{"formula": "Fe (Im-3m, α, for Fe)", "source": "measured", "activation energy of diffusion [eV]": 2.4947}
{"formula": "Fe (Fm-3m, fcc, for H)", "source": "measured", "activation energy of diffusion [eV]": 0.44665}
{"formula": "InSb (for Sb, 748 to 790 K)", "source": "measured", "activation energy of diffusion [eV]": 4.3}
{"formula": "Cu3Sn (ordered A3B structure, bcc when disordered, off-stoichiometric, 79.8 at.% Cu, for Sn)", "source": "measured", "activation energy of diffusion [eV]": 1.11}
{"formula": "UO2 (stoichiometric, for O, 823 to 1053 K)", "source": "measured", "activation energy of diffusion [eV]": 2.8317}
{"formula": "Ca5(PO4)3OH (ceramic, hydroxyapatite, water vapour pressure 30.7 kPa, for Sr, 1273 to 1673 K)", "source": "measured", "activation energy of diffusion [eV]": 3.55}
{"formula": "Si (substitutional mechanism, for P)", "source": "measured", "activation energy of diffusion [eV]": 3.69}
{"formula": "Ge (for Al)", "source": "measured", "activation energy of diffusion [eV]": 3.2}
{"formula": "Si (for P)", "source": "measured", "activation energy of diffusion [eV]": 3.68}
{"formula": "KAlSi3O8 (orthoclase, for K, 773 to 1073 K)", "source": "measured", "activation energy of diffusion [eV]": 2.96}
{"formula": "Al (chemical diffusion, 0.2-0.7 at.% Si alloys, for Si)", "source": "measured", "activation energy of diffusion [eV]": 1.366}
{"formula": "NaBr (for Br, 633 to 953 K)", "source": "measured", "activation energy of diffusion [eV]": 2.02}
{"formula": "Ge (for Ge)", "source": "measured", "activation energy of diffusion [eV]": 3.13}
{"formula": "V (α, for D, 233 to 573 K)", "source": "measured", "activation energy of diffusion [eV]": 0.08}
{"formula": "InAs (for In)", "source": "measured", "activation energy of diffusion [eV]": 4}
{"formula": "Bi2O3 (powder, in air, for Bi, 993 to 1053 K)", "source": "measured", "activation energy of diffusion [eV]": 2}